Reported measurements

Q: What density has been measured for Zn3P2 (288 to 298 K)?
A: 4.55 g/cm³.